Measured properties

Ni ((111) face, dissociative adsorption, for H2) was studied experimentally, and its heat of adsorption equals 95 kJ/mol. Cr (polycrystal, zero coverage limit, for CO, 298 K) was studied experimentally, and its heat of adsorption equals 326 kJ/mol. Mo (chemisorption, for O2) was studied experimentally, and its heat of adsorption equals 718.9 kJ/mol. As measured, SiO2 (silicalite (MFI), microporous pure-silica zeolite, zero loading, for C2H6) is found to have a heat of adsorption of 31 kJ/mol. Pd ((111) face, dissociative, initial low coverage, per O2 molecule, for O2, 300 K) was studied experimentally, and its heat of adsorption equals 205 kJ/mol. SiO2 (quartz column surface, trace coverage in He+O2, adsorbed species inferred, for NpO2) was studied experimentally, and its heat of adsorption equals 167 kJ/mol. As measured, W ((211) face, initial heat, per H2 molecule, for H2) is found to have a heat of adsorption of 167 kJ/mol. Nb (for O2) was studied experimentally, and its heat of adsorption equals 873 kJ/mol. Ta (dissociative chemisorption, approximate, for N2) was studied experimentally, and its heat of adsorption equals 585 kJ/mol. As measured, Pt ((111) face, fcc, Pt-O bond energy per O atom, threefold hollow site, approximate, for O) is found to have a heat of adsorption of 370 kJ/mol. Fe (initial heat of chemisorption, for N2) was studied experimentally, and its heat of adsorption equals 167.2 kJ/mol. Pd ((110) face, for O2) was studied experimentally, and its heat of adsorption equals 334 kJ/mol.